Values from experiment

By experiment, one obtains for Ti (P63/mmc, polycrystal, α (hcp), commercially pure grade 2, about 99.2% Ti) a Vickers hardness of 145 kgf/mm².
By experiment, one obtains for NaClO3 (load 0.02 N, 10 s) a Vickers hardness of 134.6 kgf/mm².
By experiment, one obtains for Cr23C6 (load 0.05 kgf) a Vickers hardness of 1650 kgf/mm².
By experiment, one obtains for TaC a Vickers hardness of 1599 kgf/mm².
By experiment, one obtains for Mo2B (tetragonal) a Vickers hardness of 2500 kgf/mm².
Measurements on Ti0.61Nb0.39 (polycrystal, annealed 800 °C and water quenched) yield a Vickers hardness of 150 kgf/mm².
Measurements on Cu2S (chalcocite, natural mineral, mean of reported values) yield a Vickers hardness of 74 kgf/mm².
Measurements on Co44Mo36C20 (amorphous, 298 K) yield a Vickers hardness of 1190 kgf/mm².
Measurements on Al2O3 (ceramic, at least 99.5% pure, density at least 3.94 g/cm3) yield a Vickers hardness of 2400 kgf/mm².
Measurements on Al2O3 (corundum) yield a Vickers hardness of 2035 kgf/mm².
By experiment, one obtains for Au (Fm-3m, fcc, annealed) a Vickers hardness of 25 kgf/mm².
By experiment, one obtains for RhNiAs (P4/nmm, zaccariniite, Cu2Sb type, 5 g load) a Vickers hardness of 218 kgf/mm².
By experiment, one obtains for RbCl (Fm-3m, NaCl type) a Vickers hardness of 9 kgf/mm².
Measurements on PbMn8O16 (coronadite) yield a Vickers hardness of 784 kgf/mm².
By experiment, one obtains for Au (film, electroplated bump, annealed 300 C 0.5 h) a Vickers hardness of 52 kgf/mm².
Measurements on V0.927Ga0.073 (polycrystal, as melted, 41 ppm C) yield a Vickers hardness of 177 kgf/mm².
By experiment, one obtains for Pt0.901Au0.099 (before ageing, approximate, 10 wt% Au) a Vickers hardness of 135 kgf/mm².
Measurements on Nb (99.95% pure) yield a Vickers hardness of 80 kgf/mm².
Measurements on TiN (film, 1 um PVD layer on nitrided titanium alloy, substrate may contribute) yield a Vickers hardness of 2100 kgf/mm².
By experiment, one obtains for K2SO4 ((100) face) a Vickers hardness of 95 kgf/mm².
By experiment, one obtains for Ni0.75W0.25 (amorphous, film, as electrodeposited, brittle, 298 K) a Vickers hardness of 770 kgf/mm².
By experiment, one obtains for Ti0.6375Cr0.2398Al0.1227N (film, fcc solid solution, nanolayered coating, 53 nm modulation period, average composition) a Vickers hardness of 3182 kgf/mm².
Measurements on Pb (commercial purity) yield a Vickers hardness of 4.2 kgf/mm².
By experiment, one obtains for Cu9S5 (digenite, natural mineral, 100 g load) a Vickers hardness of 61 kgf/mm².